| composition | work function [eV], measured |
|---|---|
| Ag (Fm-3m, (001) face, fcc) | 4.64 |
| Mn | 3.9 |
| Sn | 4.42 |
| LaB6 (polycrystal, Richardson plot value, rod cathode, 1740 to 1960 K) | 2.4 |
| Mo (Im-3m, bcc, approximate) | 4.3 |
| CeB6 (approximate value) | 2.5 |
| Ta (Im-3m, polycrystal, bcc, mean of published values) | 4.29 |
| Nb ((100) face) | 4.08 |
| Fe | 4.75 |
| K (mean of several measurements) | 2.15 |
| Ca12Al14O33 (C12A7, electron-doped electride C12A7:e-, free oxygen ions replaced by electrons) | 2.4 |
| PtSi (300 K) | 5.4 |
| Ir (polycrystal, flagged as not well substantiated) | 5.27 |
| Ta (Richardson value) | 4.25 |
| Au (Fm-3m, (001) face, fcc) | 5.47 |
| Cu (polycrystal, fcc) | 4.57 |
| Mn | 3.91 |
| Cu ((100) face) | 4.5 |
| Mo (Im-3m, (110) face, bcc) | 4.95 |
| MoO3 (approximate value) | 6.9 |
| Au (one particular crystal face) | 5.47 |
| CaO | 1.77 |
| Li (polycrystal, flagged as not well substantiated) | 2.9 |
| RuO2 | 4.9 |
| SiC (apparent (Richardson) work function) | 3.5 |
| W2C (hexagonal densely packed, effective work function, 1800 K) | 4.58 |
| Sn | 4.64 |
| Ni | 5.1 |
| W (Im-3m, (100) face, bcc) | 4.58 |
| LaB6 (approximate, conventional flat-top emitter) | 2.7 |
| Li (Im-3m, polycrystal, bcc) | 2.9 |
| Sr (polycrystal) | 2.6 |